Measured properties

- Ba(OH)2(H2O) (P21/m, γ (monoclinic), mean distance to 6 OH, for Ba-O): bond length (measured) 2.78 Å
- Mg1.4Fe0.6SiO4 (Pnma, olivine (hortonolite), M2 site, polyhedron mean, for (Mg,Fe)-O): bond length (measured) 2.148 Å
- VOSO4(H2O)6 (short vanadyl V=O bond, for V-O): bond length (measured) 1.586 Å
- NbSe3 (monoclinic, shortest of three chain types, for Se-Se): bond length (measured) 2.37 Å
- Li4PbO4 (Cmcm, orthorhombic, for Pb-O): bond length (measured) 2.08 Å
- Zn5(OH)8(NO3)2(H2O)2 (C2/m, octahedral Zn(1)-OH, two bonds, for Zn-O): bond length (measured) 2.02 Å
- SrMnF5(H2O) (mean terminal Mn-F; bridging bonds longer, for Mn-F): bond length (measured) 1.845 Å
- Cd(H2O)4(NO3)2 (to water oxygen, 2 bonds, for Cd-O): bond length (measured) 2.26 Å